Reported measurements

Researchers measured Al2Be2(SiO4)2(OH)2 (P21/c, at 589 nm, euclase, greatest principal value) and found that its refractive index is 1.671. When CaSO4(H2O)2 (gypsum, mean of principal indices) is measured, the refractive index is 1.52. When UO2Mo2O7(H2O)3 (at 589 nm, iriginite, middle principal value) is measured, the refractive index is 1.82. When P2O5 (at 589 nm, greatest principal value) is measured, the refractive index is 1.589. When BaTiO3 (at 632.8 nm, in the basal plane, 298 K) is measured, the refractive index is 2.4164. When EuO (Fm-3m, at 4f-5d absorption edge) is measured, the refractive index is 2.25. When KGaSi3O8 (at 589 nm, least principal value) is measured, the refractive index is 1.533. Researchers measured CaTiO(SiO4) (at 589 nm, titanite, middle principal value) and found that its refractive index is 1.91. Researchers measured Mo (at 175 nm, bulk sample) and found that its refractive index is 1.67. Researchers measured Zn2(AsO4)OH (at 589 nm, adamite, natural, rose, Mapimi, may contain Co, greatest principal value) and found that its refractive index is 1.759. Researchers measured Sr2(B5O8(OH))2B(OH)3(H2O) (Cc, at 589 nm, veatchite, greatest principal value) and found that its refractive index is 1.621. When Sr0.25Ba0.75Nb2O6 (at 633 nm, 4mm, in the basal plane) is measured, the refractive index is 2.3144. When NH4La(SeO4)2 (at 589 nm, least principal value) is measured, the refractive index is 1.658. When SiO2 (quartz, ordinary ray, in the basal plane) is measured, the refractive index is 1.5442. Researchers measured ErCO3OH (at 589 nm) and found that its refractive index is 1.604. Researchers measured Co(UO2)2(AsO4)2(H2O)8 (at 589 nm, metakirchheimite) and found that its refractive index is 1.644.